Reported measurements

## Sc2OC (Fm-3m, NaCl type)
Experimental results
unit cell: a = 4.561 Å

## Se (hexagonal, 299 K)
Experimental results
unit cell: a = 4.364 Å, c = 4.959 Å

## Cu2Sn4S9 (F4132)
Experimental results
unit cell: a = 10.4 Å

## Li2CoSiO4 (β_I, Pbn2_1)
Experimental results
unit cell: a = 6.259 Å, b = 10.689 Å, c = 4.928 Å

## TiO2 (I41/amd, anatase)
Experimental results
unit cell: a = 3.784 Å, c = 9.507 Å

## Yb2GeSe4 (monoclinic)
Experimental results
unit cell: a = 6.644 Å, b = 8.39 Å, c = 6.84 Å

## CaAl3(PO4)(SO4)(OH)6 (woodhouseite, rhombohedral)
Experimental results
unit cell: a = 6.961 Å, c = 16.27 Å

## ErPdGa2 (MgCuAl2 type)
Experimental results
unit cell: a = 4.356 Å, b = 10.02 Å, c = 6.588 Å